Laboratory data

[experimental] CuFe2O4 (spinel, slowly cooled, 298 K): saturation magnetisation = 0.17 T
[experimental] Fe (Im-3m, bcc, extrapolated to 0 K, 0 K): saturation magnetisation = 2.199 T
[experimental] Ni78Fe22 (78-Permalloy, nominal percent composition, 293 K): saturation magnetisation = 1.07 T
[experimental] Fe3N (ε, 298 K): saturation magnetisation = 1.407 T
[experimental] Fe0.6Co0.4 (nominal 40% Co): saturation magnetisation = 2.4 T
[experimental] Sm2Fe17N3 (298 K): saturation magnetisation = 1.57 T
[experimental] MnAlGe: saturation magnetisation = 0.36 T
[experimental] Y2.5Gd0.5Fe4GaO12 (film, garnet, LPE film on GGG, nominal composition, 298 K): saturation magnetisation = 0.0226 T
[experimental] Fe0.229Ni0.771 (annealed, nominal commercial composition in wt%, 298 K): saturation magnetisation = 1.07 T
[experimental] TbFeO3 (orthoferrite, weak net moment of canted antiferromagnet): saturation magnetisation = 0.0137 T
[experimental] BaZn1.5Fe16.5O27 (W-type, 293 K): saturation magnetisation = 0.478 T
[experimental] Fe2B (293 K): saturation magnetisation = 1.51 T